Researchers measured NaBr (Fm-3m, NaCl structure) and found that its bulk modulus is 19 GPa.
Researchers measured Pb0.884Cd0.116Te (Fm-3m, NaCl-type, Birch-Murnaghan fit) and found that its bulk modulus is 34 GPa.
When SrTiO3 (Pm-3m, cubic perovskite, calculated from measured elastic constants) is measured, the bulk modulus is 174 GPa.
Researchers measured Na2CsC60 (cubic, 300 K) and found that its bulk modulus is 21 GPa.
When Fe3O4 (Fd-3m, spinel) is measured, the bulk modulus is 187 GPa.
When NaBr (Fm-3m, rock salt, adiabatic, from single-crystal elastic constants, 300 K) is measured, the bulk modulus is 20 GPa.
When MgO (ground-state structure, not zinc-blende) is measured, the bulk modulus is 160 GPa.
When NaCl (298 K) is measured, the bulk modulus is 24 GPa.
Researchers measured Ru (298 K) and found that its bulk modulus is 303 GPa.
Researchers measured Pu (Im-3m, ε (bcc), 850 K) and found that its bulk modulus is 21 GPa.
Researchers measured SnTe (Fm-3m, rock-salt) and found that its bulk modulus is 42 GPa.
Researchers measured TlBr (Pm-3m, CsCl type, adiabatic, 293 K) and found that its bulk modulus is 22 GPa.
When PbS (300 K) is measured, the bulk modulus is 62 GPa.
Researchers measured LuFe2O4 (powder, low-pressure phase, 298 K) and found that its bulk modulus is 138 GPa.
Researchers measured Mg2GeO4 (Pnma, olivine, 298 K) and found that its bulk modulus is 123 GPa.
Researchers measured Al2O3 (ceramic, cutting tool material) and found that its bulk modulus is 234 GPa.